Measured properties

Task: give the experimental result for RbVI3 (intrachain metal-metal distance, for V-V).
Answer: bond length 3.404 Å